Laboratory data

## CeLi2P2 (P-3m1, anti-Ce2O2S (La2O3) type, for Li-P)
Measured results
bond length: 2.44 Å

## Lu3Al5O12 (Ia-3d, garnet, tetrahedral site, for Al-O)
Measured results
bond length: 1.76 Å

## Sn (four-coordinate structure, for Sn-Sn)
Measured results
bond length: 2.81 Å

## IrP3 (Im-3, skutterudite, shorter edge of rectangular anion ring, for P-P, 298 K)
Measured results
bond length: 2.23 Å

## KHSO4 (mean S-O to non-hydroxyl oxygen, for S-O)
Measured results
bond length: 1.451 Å

## BeLiP (P4/nmm, anti-PbFCl type, for Be-P)
Measured results
bond length: 2.24 Å

## Au (for Au-Au)
Measured results
bond length: 2.878 Å

## ZrNiH3 (orthorhombic, for Zr-H)
Measured results
bond length: 1.96 Å

## BAs (zincblende, for B-As, 298 K)
Measured results
bond length: 2.068 Å

## UPt4Ge12 (Im-3, filled skutterudite, for Pt-Ge)
Measured results
bond length: 2.4729 Å

## TaN (P6/mmm, epsilon, for Ta-Ta)
Measured results
bond length: 2.9 Å

## Al2SiO5 (kyanite, mean of six, octahedral Al(2) site, for Al-O)
Measured results
bond length: 1.917 Å

## KSbF4 (apical bond of square pyramid, for Sb-F)
Measured results
bond length: 2.01 Å

## Ni2B (I4/mcm, CuAl2 type, for Ni-B)
Measured results
bond length: 2.138 Å

## Hf3Ni2Si3 (Cmcm, orthorhombic, for Hf-Hf)
Measured results
bond length: 3.29 Å

## SnCl4(S8O)2 (P21/c, for S-O)
Measured results
bond length: 1.52 Å

## FeSO4 (Cmcm, powder, α, CrVO4 type, S-O(1), for S-O)
Measured results
bond length: 1.46 Å

## SrSe (Fm-3m, NaCl type, for Sr-Se)
Measured results
bond length: 3.113 Å

## YPO4 (I41/amd, zircon, shorter of two R-O distances, for Y-O)
Measured results
bond length: 2.313 Å

## La0.9Ir4Sb10.2Sn1.8 (polycrystal, filled skutterudite, Sb site shared with Sn, for Ir-Sb)
Measured results
bond length: 2.63 Å

## RhP3 (Im-3, skutterudite, for Rh-P)
Measured results
bond length: 2.341 Å

## YTa0.85Nb0.15O4 (powder, M' (monoclinic), shortest of four distances, doped with Eu3+ and Tb3+, for Y-O)
Measured results
bond length: 2.289 Å

## Fe40Ni40P20 (amorphous, for P-Ni)
Measured results
bond length: 2.21 Å

## C60 (Pa-3, simple cubic, orientationally ordered, intramolecular bond shared by two hexagons (6/6), for C-C, 5 K)
Measured results
bond length: 1.391 Å

## SiO2 (α-quartz, approximate, for Si-O)
Measured results
bond length: 1.6 Å

## ZrAl2 (P63/mmc, C14, for Zr-Al)
Measured results
bond length: 3.103 Å

## NdBa2Cu3O6.85 (Pmmm, orthorhombic, Cu(1)-O(1), chain Cu to apical O, for Cu-O)
Measured results
bond length: 1.831 Å

## As (R-3m, A7, for As-As, 295.5 K)
Measured results
bond length: 2.507 Å

## AgSCN (for Ag-S)
Measured results
bond length: 2.428 Å

## Co (fcc, for Co-Co)
Measured results
bond length: 2.52 Å

## Fe2SiO4 (Pnma, olivine, mean over M1 and M2 octahedra, for Fe-O, 297 K)
Measured results
bond length: 2.168 Å

## Ru (P63/mmc, hcp, between adjacent layers, for Ru-Ru)
Measured results
bond length: 2.6496 Å